compound, source, static permittivity
Al2O3 (along c), measured, 11.54
"TiO2 (P42/mnm, ceramic, rutile, fully dense sintered, at 1 MHz)", measured, 85
"PbBi2Ta2O9 (ceramic, orthorhombic, approximate, 298 K)", measured, 180
Mg2Ge (Fm-3m), measured, 21.7
"BeO (ceramic, at 100 GHz)", measured, 6.7
"Ta2O5 (film, sol-gel film, at 1 MHz)", measured, 20
"LiNbO3 (point group 3m, along c)", measured, 30
Sr0.75Ba0.25Nb2O6 (along c), measured, 3000